Values from experiment

Experiments find that Sb (rhombohedral, along c, 313 K) has a linear thermal expansion coefficient of 17 10⁻⁶/K.